Experimental results

formula & method & unit cell \\
\hline
SrZr0.95Er0.01Yb0.04O2.975 (ceramic, orthorhombic perovskite) & experiment & a = 5.818 Å, b = 8.207 Å, c = 5.797 Å \\
K3Cu(NO2)5 & experiment & a = 21.7 Å, b = 18.94 Å, c = 10.88 Å \\
Pb5(AsO4)3Cl (mimetesite) & experiment & a = 10.26 Å, c = 7.44 Å \\
LiAl(SiO3)2 (β-spodumene (tetragonal), 298 K) & experiment & a = 7.533 Å, c = 9.154 Å \\
RhGe1.5S1.5 (rhombohedral, 298 K) & experiment & a = 11.694 Å, c = 14.382 Å \\
PtMo3 (Pm-3n) & experiment & a = 4.987 Å \\
ErFe6Sn6 (P6/mmm, YCo6Ge6 type) & experiment & a = 5.383 Å, c = 4.441 Å \\
Cr2Ca3(SiO4)3 (Ia-3d, uvarovite (garnet, S1_4)) & experiment & a = 11.95 Å \\